composition	unit cell (measured)
EuWO1.46N1.54 (Pm-3m, cubic perovskite)	a = 3.978 Å
LaCoO3 (perovskite, cubic or pseudocubic perovskite cell; oxygen content given as 3-x)	a = 3.82 Å
DyFeO3 (distorted perovskite)	a = 5.302 Å, b = 5.598 Å, c = 7.623 Å
Ca5(PO4)3OH (film, hydroxyapatite, RF-sputtered on Ti blasted with 250-320 um grit, Ca/P 1.75)	a = 9.468 Å